Laboratory data

formula	diffusion prefactor D0 (lab-measured) [cm²/s]
Zr (β, for He, 1273 to 1673 K)	0.00023